formula & method & monoclinic angle β [°] \\
\hline
Pb2(UO2)5O6(OH)2(H2O)4 (sayrite) & experiment & 116.82 \\
NbBr5 (monoclinic) & experiment & 90.1 \\
W20O59 & experiment & 106.07 \\
Bi7Ta3O18 (monoclinic) & experiment & 109.21 \\